Reported measurements

- GaSb (pseudo-hexagonal, to tentative disordered orthorhombic structure, on uploading): transition pressure (measured) 61 GPa
- SiO2 (coesite, to stishovite (rutile structure), approximate): transition pressure (measured) 9 GPa
- Si (Fd-3m, cubic diamond, to beta-tin structure): transition pressure (measured) 11.5 GPa
- FeCO3 (R-3c, siderite, to orthorhombic siderite II (Pmm2), approximate onset on laser heating, phases coexist, 1400 K): transition pressure (measured) 50 GPa
- NaClO3 (II, to IV, 408 K): transition pressure (measured) 2.751 GPa
- CsBr (CsCl type, to a structure with coordination above 8): transition pressure (measured) 53 GPa
- La (P63/mmc, dhcp, to fcc, approximate, sluggish transition, 298 K): transition pressure (measured) 1.9 GPa
- GaAs (298 K): transition pressure (measured) 18.3 GPa
- C (graphite, uniaxial stress along c, to metastable superhard phase (not diamond), along c): transition pressure (measured) 14 GPa
- In2O3 (Ia-3, bixbyite, to Rh2O3-II type): transition pressure (measured) 31 GPa
- KCN (II, to III, 323 K): transition pressure (measured) 2.0261 GPa
- Zn4Si2O7(OH)2(H2O) (hemimorphite, to high-pressure phase, approximate): transition pressure (measured) 2.5 GPa
- ZnSe (Fm-3m, NaCl, to Cmcm, on pressure increase, 298 K): transition pressure (measured) 30 GPa
- Bi (Bi III, tetragonal, to body-centred cubic Bi V, 298 K): transition pressure (measured) 7.7 GPa
- SiC (F-43m, zinc-blende (B3), to rocksalt (B1), on compression, kinetically hindered, 298 K): transition pressure (measured) 100 GPa
- KClO3 (273 K): transition pressure (measured) 0.557 GPa
- PrAs (Fm-3m, NaCl type, to distorted CsCl type): transition pressure (measured) 27 GPa
- PbSe (metallization): transition pressure (measured) 16 GPa
- HCl (molecular, to atomic lattice): transition pressure (measured) 51 GPa
- Si (orthorhombic, to primitive hexagonal structure): transition pressure (measured) 16 GPa
- ZnS (to high-pressure phase, 298 K): transition pressure (measured) 15 GPa
- BeF2 (low-pressure to high-pressure form, 298 K): transition pressure (measured) 1.52 GPa
- KHSO4 (III, to II, 389.8 K): transition pressure (measured) 0.295 GPa
- GaAs (F-43m, sphalerite, to distorted rock salt structure, probably Pmmm): transition pressure (measured) 17.2 GPa
- HgTe (F-43m, zincblende, to cinnabar structure): transition pressure (measured) 1.3 GPa
- Fe (Im-3m, α (bcc, W type), to ε, hcp Mg type): transition pressure (measured) 13 GPa
- CuMoO4 (P-1, α, to triclinic γ-CuMoO4): transition pressure (measured) 0.25 GPa
- SiO2 (CaCl2 type, to seifertite (alpha-PbO2 type), no pressure medium, 2400 K): transition pressure (measured) 121 GPa
- P (Cmce, A17 (P-I), to rhombohedral A7 (P-II)): transition pressure (measured) 4.5 GPa
- SmTe (Fm-3m, NaCl type, isostructural transition with valence change II to III): transition pressure (measured) 7 GPa
- ZnS (F-43m, sphalerite, to sodium chloride structure): transition pressure (measured) 15 GPa
- AlAs (F-43m, zincblende, to NiAs structure, on loading): transition pressure (measured) 12 GPa